Laboratory data

Se0.5Te0.5 (trigonal, along c) | measured | hole mobility 17 cm²/(V s)
InAs | measured | hole mobility 280 cm²/(V s)
InSb (3e+16 carriers per cm³, p-type, zone-refined ingot, 90 K) | measured | hole mobility 3000 cm²/(V s)
GaP (F-43m, zincblende, carrier density below 1e15 cm-3, 300 K) | measured | hole mobility 150 cm²/(V s)
InSb (1e+16 carriers per cm³, p-type, Mn or Ge doped, at 10 T, Hall, 77 K) | measured | hole mobility 3000 cm²/(V s)
ZnO (film, 8.9e+15 carriers per cm³, p-type, 6% K-doped, on c-plane sapphire) | measured | hole mobility 50.52 cm²/(V s)
C (2.4e+18 carriers per cm³, graphite, majority carriers, natural single crystal, in the basal plane, 77 K) | measured | hole mobility 65300 cm²/(V s)
Ba0.03Sr0.97TiO3 (1273 K) | measured | hole mobility 0.1 cm²/(V s)